Measured properties

Researchers measured Ga2O3 (β, undoped, Czochralski-grown, along [010], 298 K) and found that its thermal conductivity is 24.6 W/(m K).